| formula | optical gap [eV], experimental |
|---|---|
| ZnS (F-43m, zinc blende) | 3.6 |
| CdS (film, direct Tauc plot, mixed cubic and hexagonal, in HgS/CdS bilayer, optical transmission) | 2.5 |
| AgBr (mostly optical data, may exceed electronic gap) | 2.8 |
| (InSb)0.95(ZnTe)0.05 (film, cubic, polycrystalline film, optical absorption) | 0.28 |
| ThO2 (approximate value) | 6.0 |
| CdTe (F-43m, zincblende, direct, 300 K) | 1.49 |
| Zn0.9Li0.1O (film, direct, nominal Li content, sol-gel film on glass, Tauc plot) | 3.27 |
| Bi3.15Nd0.85Ti3O12 (film) | 3.75 |
| C (amorphous, film, sp2-rich a-C, unhydrogenated, 350 W RF power, optical absorption) | 0.97 |
| Si (300 K) | 1.1 |
| Gd1.5Lu1.5Al5O12 (Ia-3d, garnet, UV/vis absorption) | 6.37 |
| SiO2 (amorphous, optical measurements) | 9.0 |